Laboratory data

## CdS (298 K)
Lab-measured results
formation enthalpy: -162 kJ/mol

## CoSb (NiAs type, 298 K)
Lab-measured results
formation enthalpy: -42 kJ/mol

## NaAl3Si3O10(OH)2 (paragonite, Al/Si disordered, 298.15 K)
Lab-measured results
formation enthalpy: -5930 kJ/mol

## Hg2Cl2 (calomel, 298 K)
Lab-measured results
formation enthalpy: -265 kJ/mol

## NaAlSi2O6 (jadeite, 298 K)
Lab-measured results
formation enthalpy: -3030 kJ/mol

## PbF2 (298 K)
Lab-measured results
formation enthalpy: -667 kJ/mol

## P (red, relative to white P)
Lab-measured results
formation enthalpy: -18 kJ/mol

## PuF3
Lab-measured results
formation enthalpy: -1570 kJ/mol